Experimental results

N4S4 (288 K) | lab-measured | density 2.22 g/cm³
As (298 K) | lab-measured | density 5.727 g/cm³
Ca10(SiO4)3(SO4)3Cl2 (chlorellestadite, hexagonal, calculated from X-ray cell) | lab-measured | density 3.09 g/cm³
Cu(BO2)2 (powder) | lab-measured | density 3.86 g/cm³